Values from experiment

CsPbBi3Se6 (α, orthorhombic, calculated from lattice parameters) by measurement -> density 7 g/cm³